Values from experiment

Q: What static permittivity has been measured for Er2BaCuO5 (ceramic, at 11 GHz)?
A: 14.